## MgCl2 (hexagonal)
Experimental results
melting point: 714 °C

## BaNiF4
Experimental results
melting point: 965 °C

## Ti0.85Hf0.15 (β (bcc), congruent minimum, assessed)
Experimental results
melting point: 1650 °C

## Te
Experimental results
melting point: 447 °C

## ZrS2
Experimental results
melting point: 1450 °C

## MoO3
Experimental results
melting point: 802 °C

## FeAl3
Experimental results
melting point: 1160 °C

## NbSi2
Experimental results
melting point: 1940 °C

## ZnCl2(H2O)3 (congruent)
Experimental results
melting point: 10 °C

## Zn
Experimental results
melting point: 417 °C

## Ti2O3 (β)
Experimental results
melting point: 1800 °C

## U (γ, bcc)
Experimental results
melting point: 1135 °C